Experimental results

By experiment, one obtains for Al2O3 (approximate, high-purity substrate material) a static permittivity of 9.8.

By experiment, one obtains for Ba0.4Na0.2NbO3 (orthorhombic mm2, constant strain, along b) a static permittivity of 227.

By experiment, one obtains for BaO (listed for 248 and 333 K, at 600 MHz) a static permittivity of 34.

Measurements on Ca4.36Zn0.64Nb2TiO12 (ceramic, at microwave frequency) yield a static permittivity of 43.